Measurements on Al2SiO4F2 (topaz, along a, 366 K) yield a thermal conductivity of 16.3 W/(m K).
By experiment, one obtains for TiS2 (lattice part, near-stoichiometric, out-of-plane, along c, 300 K) a thermal conductivity of 4.2 W/(m K).
By experiment, one obtains for Mg (673 K) a thermal conductivity of 147.9 W/(m K).
Measurements on Tc (hcp, 298 K) yield a thermal conductivity of 50.2 W/(m K).
Measurements on Cu (773 K) yield a thermal conductivity of 358 W/(m K).
By experiment, one obtains for Cu0.706Zn0.294 (brass, nominal 70Cu-30Zn by weight, 293 K) a thermal conductivity of 109 W/(m K).
Measurements on Hf (773 K) yield a thermal conductivity of 20.5 W/(m K).
By experiment, one obtains for Al (Fm-3m, at the melting point) a thermal conductivity of 211 W/(m K).
Measurements on Mo (311 K) yield a thermal conductivity of 151 W/(m K).